Laboratory data

## BaTiO3 (4mm, unclamped, along c)
Measured results
static permittivity: 129

## Al2O3 (film, anodic oxide)
Measured results
static permittivity: 6

## CaWO4 (from infrared oscillator analysis, in the basal plane)
Measured results
static permittivity: 10

## Al2O3 (ceramic, α, at 1 MHz, 99.5% pure, bulk density 3.87 g/cm3, 298 K)
Measured results
static permittivity: 9.7

## Ba4.0014Sr1.6986Sm8.2Ti18O54 (pseudo-tungsten-bronze, at microwave frequency)
Measured results
static permittivity: 85

## MgO (cubic, at 9.1 GHz)
Measured results
static permittivity: 9

## Pb0.3Ca0.7Fe0.15Nb0.15Ti0.7O3 (ceramic, at 2.7 GHz)
Measured results
static permittivity: 173

## NaBi(MoO4)2 (I41/a, scheelite type, along c)
Measured results
static permittivity: 42

## CdBr2 (at 500 kHz, 293 K)
Measured results
static permittivity: 8.6

## PbNb2O6 (ceramic, piezoelectric ceramic)
Measured results
static permittivity: 250

## Yb2Ba(Cu0.5Ni0.5)O5 (ceramic, microwave frequency)
Measured results
static permittivity: 8.5

## Ba5SrTa4TiO18 (ceramic, at microwave frequency)
Measured results
static permittivity: 33